Measured properties

Ga0.27In0.73P0.40As0.60 (F-43m, zincblende, TO2 mode of alloy) | measured | zone-centre TO phonon 28 meV
AlAs (F-43m, film, zincblende, polycrystalline film, n-type 1e16 cm-3, 300 K) | measured | zone-centre TO phonon 45 meV
Ge (film, zone-centre optical phonon, film thicker than 40 A on GaAs (110)) | measured | zone-centre TO phonon 37 meV
RbI | measured | zone-centre TO phonon 9.6 meV
CuBr (γ) | measured | zone-centre TO phonon 17 meV